The accepted value for the bandgap of CsZnYSe3 is 2.41 eV. BaZnSnSe4 possesses a bandgap of 1.88 eV.